Laboratory data

Q: What refractive index has been measured for TaSi2?
A: 3.6.

Q: What refractive index has been measured for MnSO4(H2O)7 (P21/c, at 589 nm, mallardite, greatest principal value)?
A: 1.5.

Task: give the experimental result for RbH2AsO4 (at 750 nm, tetragonal, along c).
Answer: refractive index 1.5

Task: give the experimental result for AlAs.
Answer: refractive index 3.1

Task: give the experimental result for N2H4(HN3) (at 589 nm, solid, greatest principal value).
Answer: refractive index 1.8

Task: give the experimental result for CaCO3 (R-3c, at 1600 nm, calcite, relative to air, in the basal plane, 293 K).
Answer: refractive index 1.6

Task: give the experimental result for BaSO4 (Pnma, at 589 nm, baryte, natural, about 4% Sr and 2% Ca, middle principal value).
Answer: refractive index 1.6

Q: What refractive index has been measured for Tl2Ni(SeO4)2(H2O)6 (at 589 nm, greatest principal value)?
A: 1.7.

Task: give the experimental result for Ca5Mn(Si3O9)2 (P-1, at 589 nm, dalnegorskite, natural sample, some Fe on Mn site, greatest principal value).
Answer: refractive index 1.6

Q: What refractive index has been measured for AlPO4 (at 632.8 nm, α, along c)?
A: 1.5.

Q: What refractive index has been measured for LiMnPO4 (at 589 nm, lithiophilite, least principal value)?
A: 1.7.

Q: What refractive index has been measured for SnI4 (at 589 nm, cubic)?
A: 2.1.